{"formula": "CdS (P63mc, wurtzite, single axial bond, for Cd-S, along c)", "source": "lab-measured", "bond length [Å]": 2.538}
{"formula": "PtBr2 (for Pt-Br)", "source": "lab-measured", "bond length [Å]": 2.48}
{"formula": "Y3Fe5O12 (Ia-3d, garnet, tetrahedral (d) site Fe3+, for Fe-O)", "source": "lab-measured", "bond length [Å]": 1.87}
{"formula": "CaCl2 (for Ca-Cl)", "source": "lab-measured", "bond length [Å]": 2.74}
{"formula": "BaTiO3 (Ti at the centre of the oxygen octahedron, for Ti-O)", "source": "lab-measured", "bond length [Å]": 2.005}
{"formula": "MoO3(H2O) (α (white molybdic acid), terminal oxygen Ot2, shortest Mo-O bond, for Mo-O)", "source": "lab-measured", "bond length [Å]": 1.687}
{"formula": "Fe2Si2O6 (P21/c, primitive clinopyroxene (clinoferrosilite), mean of 4, SiA site, for Si-O)", "source": "lab-measured", "bond length [Å]": 1.622}
{"formula": "Al2SiO5 (P-1, kyanite, mean, tetrahedral Si1 site, for Si-O)", "source": "lab-measured", "bond length [Å]": 1.636}